{"formula": "GaP (n-type, with Al)", "source": "measured", "Schottky barrier for electrons [eV]": 1.14}
{"formula": "GaAs (n-type, highest reported value, with Co, 300 K)", "source": "measured", "Schottky barrier for electrons [eV]": 0.86}
{"formula": "GaAs ((111) face, 1e+16 carriers per cm³, n-type, abrupt interface, ideality factor 1.02, with W, 298 K)", "source": "measured", "Schottky barrier for electrons [eV]": 0.81}
{"formula": "SiC (P63mc, 6H, n-type, unannealed contact, with Al)", "source": "measured", "Schottky barrier for electrons [eV]": 0.26}
{"formula": "ZnO ((0001) face, hydrogen peroxide treated, air-exposed, ideality factor 1.15, with Pt)", "source": "measured", "Schottky barrier for electrons [eV]": 0.89}
{"formula": "Si (n-type, approximate typical value, with Au)", "source": "measured", "Schottky barrier for electrons [eV]": 0.79}
{"formula": "ZnO ((0001) face, solvent cleaned, air exposed, with Ag)", "source": "measured", "Schottky barrier for electrons [eV]": 0.69}
{"formula": "Si (n-type, polycrystalline contact, with ZrSi2)", "source": "measured", "Schottky barrier for electrons [eV]": 0.55}
{"formula": "GaAs (n-type, with Au, 300 K)", "source": "measured", "Schottky barrier for electrons [eV]": 0.86}
{"formula": "Si (n-type, doping below 1e17 cm-3, with Ti)", "source": "measured", "Schottky barrier for electrons [eV]": 0.5}
{"formula": "GaAs (Se-implanted n-type, annealed 10 min at 800-950 C, ideality 1.1-1.2, with W)", "source": "measured", "Schottky barrier for electrons [eV]": 0.73}
{"formula": "TiO2 (35 nm sputtered Au, in air, barrier raised by adsorbed oxygen, with Au, 298 K)", "source": "measured", "Schottky barrier for electrons [eV]": 0.95}
{"formula": "Si ((111) face, 2 Å V on (7x7) surface, reacted by annealing; saturation value from 350 C to 500 C, with VSi2)", "source": "measured", "Schottky barrier for electrons [eV]": 0.64}
{"formula": "GaAs ((001) face, contact annealed at 550 C, unreacted interface, with Ta)", "source": "measured", "Schottky barrier for electrons [eV]": 0.77}
{"formula": "Ge (effective barrier, lowered by P implantation after germanidation and segregation anneal, with NiGe)", "source": "measured", "Schottky barrier for electrons [eV]": 0.1}
{"formula": "GaAs ((100) face, gallium-stabilized surface, with Ag)", "source": "measured", "Schottky barrier for electrons [eV]": 0.67}
{"formula": "Si ((111) face, epitaxial, 7-fold type A interface, with NiSi2)", "source": "measured", "Schottky barrier for electrons [eV]": 0.65}
{"formula": "Si (n-type, highest recorded for a metal on Si, with Pt)", "source": "measured", "Schottky barrier for electrons [eV]": 0.9}
{"formula": "ZnS (with Pd, 300 K)", "source": "measured", "Schottky barrier for electrons [eV]": 1.87}
{"formula": "SiC (P63mc, 6H, n-type, before annealing, ideality 1.6, with Re)", "source": "measured", "Schottky barrier for electrons [eV]": 0.71}
{"formula": "ZnO (film, MOCVD film, Ag-ZnO-Ag MSM detector, with Ag)", "source": "measured", "Schottky barrier for electrons [eV]": 0.84}
{"formula": "ZnO ((0001) face, UV ozone cleaned, air exposed; ideality factor 3.2, with W)", "source": "measured", "Schottky barrier for electrons [eV]": 0.49}
{"formula": "GaAs (film, 1e+16 carriers per cm³, MOCVD-grown GaAs, metal deposited in UHV, with Co)", "source": "measured", "Schottky barrier for electrons [eV]": 0.83}
{"formula": "Si (n-type, with Ag)", "source": "measured", "Schottky barrier for electrons [eV]": 0.79}
{"formula": "ZnO ((000-1) face, chemically cleaned, air-exposed, ideality factor 1.1, with Ag)", "source": "measured", "Schottky barrier for electrons [eV]": 0.8}
{"formula": "CdS (n-type; average where reported values spread, with Pt, 300 K)", "source": "measured", "Schottky barrier for electrons [eV]": 1.1}
{"formula": "ZnO (vacuum-cleaved surface, with Au, 298 K)", "source": "measured", "Schottky barrier for electrons [eV]": 0.65}
{"formula": "SiO2 (amorphous, film, SiO2 electron affinity taken as 0.9 eV, with Ag)", "source": "measured", "Schottky barrier for electrons [eV]": 4.2}
{"formula": "Si ((100) face, n-type Si, polycrystalline metal, with MoSi2)", "source": "measured", "Schottky barrier for electrons [eV]": 0.63}
{"formula": "GaN (with Cr)", "source": "measured", "Schottky barrier for electrons [eV]": 0.53}
{"formula": "GaN ((0001) face, laterally homogeneous, image-force corrected, with Pt)", "source": "measured", "Schottky barrier for electrons [eV]": 1.1}
{"formula": "Si (n-type, typical value, with Al)", "source": "measured", "Schottky barrier for electrons [eV]": 0.72}